Experiment gives Al (for Mg) a diffusion prefactor D0 of 1.2 cm²/s. Experiments find that Tl (P63/mmc, hcp, for Ag, along c, 358 to 499 K) has a diffusion prefactor D0 of 0.027 cm²/s. Experiments find that Ni0.8321Mo0.1679 (for Co, 1323 to 1523 K) has a diffusion prefactor D0 of 0.046 cm²/s. Experiment gives Fe (Im-3m, α (bcc), least-squares fit to several α-Fe data sets, Curie region excluded, for Fe) a diffusion prefactor D0 of 3.09 cm²/s. Experiments find that Cu0.9892Ni0.0108 (polycrystal, for Ni, 1053 to 1310 K) has a diffusion prefactor D0 of 0.95 cm²/s. Experiments find that AgBr (heavily doped with CdCl2, for Cd, 458 to 633 K) has a diffusion prefactor D0 of 0.0026 cm²/s. Experiments find that Pb (dilute, for Cu) has a diffusion prefactor D0 of 0.0079 cm²/s. Experiment gives Au (for Pt, 1173 to 1329 K) a diffusion prefactor D0 of 7.6 cm²/s. Experiment gives Fe3C (cementite, approximate fit to combined published data, for C) a diffusion prefactor D0 of 0.018 cm²/s. Experiments find that Sn (for Sn, in the basal plane, 433 to 501 K) has a diffusion prefactor D0 of 10.7 cm²/s. Experiments find that Fe (Im-3m, bcc, paired with paramagnetic Q 250.6 kJ/mol, for Fe) has a diffusion prefactor D0 of 2.8 cm²/s. Experiments find that Fe (Fm-3m, polycrystal, γ, for Hf, 1348 to 1613 K) has a diffusion prefactor D0 of 90000 cm²/s. Experiments find that CdSe (Se-saturated, for Cd, 818 to 1212 K) has a diffusion prefactor D0 of 0.33 cm²/s. Experiment gives Fe (Im-3m, α (bcc), for C) a diffusion prefactor D0 of 0.0062 cm²/s. Experiment gives Nb0.1Ni0.9 (polycrystal, for Ni, 1303 to 1503 K) a diffusion prefactor D0 of 1.8 cm²/s. Experiments find that Si (Fd-3m, diamond, for Si) has a diffusion prefactor D0 of 1500 cm²/s. Experiment gives Ta (combined data from several sources, for C, 463 to 2953 K) a diffusion prefactor D0 of 0.0067 cm²/s. Experiment gives Mg (for Ce, 823 to 871 K) a diffusion prefactor D0 of 450 cm²/s. Experiment gives Ni0.95W0.05 (chemical interdiffusion, for W, 1273 to 1589 K) a diffusion prefactor D0 of 2.04 cm²/s. Experiment gives Zr0.84Ca0.16O1.84 (Fm-3m, fluorite, for Zr, 1973 to 2423 K) a diffusion prefactor D0 of 0.035 cm²/s. Experiment gives Cd (for Ag, in the basal plane, 478 to 583 K) a diffusion prefactor D0 of 0.68 cm²/s. Experiments find that Fe (Im-3m, bcc, with paramagnetic activation energy 242.8 kJ/mol, for Fe) has a diffusion prefactor D0 of 6 cm²/s. Experiments find that ZrO2 (film, oxide layer on Zr, for O, 573 to 659 K) has a diffusion prefactor D0 of 0.0009 cm²/s. Experiment gives Al (for Al) a diffusion prefactor D0 of 2 cm²/s.